## Ga (oC8, for Ga-Ga)
Experimental results
bond length: 2.5 Å

## Ni(ClO3)2(H2O)6 (Pa-3, for Ni-O)
Experimental results
bond length: 2.1 Å

## Zn3GaAs(B6O12) (boralite, metal site shared by Zn and Ga, for (Zn,Ga)-As)
Experimental results
bond length: 2.3 Å

## YBa2Cu4O8 (Cmmm, Y-124, Cu2-O1 bond, apical, for Cu-O)
Experimental results
bond length: 2.3 Å

## K3YF6 (P21/c, monoclinic, average over YF6 octahedron, for Y-F, 298 K)
Experimental results
bond length: 2.2 Å

## Np (orthorhombic, for Np-Np, 298 K)
Experimental results
bond length: 2.6 Å

## CsH3(SeO4)2 (mean Se-O to non-hydroxyl oxygen, HSeO4 unit, for Se-O)
Experimental results
bond length: 1.6 Å

## Fe6Ge6Li (P6/mmm, hexagonal, for Ge-Ge)
Experimental results
bond length: 2.4 Å

## RbBiF4 (Fm-3m, fluorite, for Bi-F, 473 K)
Experimental results
bond length: 2.6 Å

## Zn (P63/mmc, hcp, within close-packed sheet, for Zn-Zn, in the basal plane, 298 K)
Experimental results
bond length: 2.7 Å

## Li (Im-3m, bcc, for Li-Li)
Experimental results
bond length: 3 Å

## SbSBr (Pnma, for Sb-Br)
Experimental results
bond length: 2.9 Å

## KAl3Si3O10(OH)2 (muscovite, mean of inner K-O distances, for K-O, 923 K)
Experimental results
bond length: 2.9 Å

## AgSbF6 (Ia-3, KSbF6 type, cubic, for Ag-F)
Experimental results
bond length: 2.6 Å

## AgBr (for Ag-Br)
Experimental results
bond length: 2.9 Å

## LiCrS2 (for Li-S)
Experimental results
bond length: 2.6 Å